Experimental results

Researchers measured CaZn13 (cF112) and found that its unit cell is a = 12.15 Å.